AgTlS2 (E_g = 1.1 eV) is a semiconductor.

For TlV6S8, the gap is zero.